Experiment gives Zn (298 K) an elastic constant C44 of 38.3 GPa. Experiments find that AgBr (Fm-3m, rock-salt, 300 K) has an elastic constant C44 of 7.2 GPa. Experiments find that TaC has an elastic constant C44 of 153 GPa. Experiments find that Nb (Im-3m, bcc, adiabatic, 300 K) has an elastic constant C44 of 29 GPa. Experiments find that Cu0.9231Si0.0769 has an elastic constant C44 of 74.1 GPa. Experiment gives Cs (cubic, 78 K) an elastic constant C44 of 1.48 GPa. Experiment gives GaN (P63mc, wurtzite) an elastic constant C44 of 101 GPa. Experiment gives NaCl (270 K) an elastic constant C44 of 12.78 GPa.